{"formula": "ZrTiO4 (ceramic)", "source": "experimental", "static permittivity": 40}